Values from experiment

When NaK3Cr2O8 (at 589 nm, in the basal plane) is measured, the refractive index is 1.7.